{"formula": "W ((110) face, initial value, falls with coverage, for CO, 300 to 1100 K)", "source": "measured", "heat of adsorption [kcal/mol]": 81}
{"formula": "Mo (film, initial value, falls with coverage, for O2, 298 K)", "source": "measured", "heat of adsorption [kcal/mol]": 172}